formula	melting point (lab-measured) [°C]
Ta (bcc)	3000
Zn2TiO4 (spinel)	1550